Reported measurements

Experiments find that TiO2 (powder) has a refractive index of 2.5.
Experiment gives VNb2O7 (at 671 nm, greatest principal value) a refractive index of 2.28.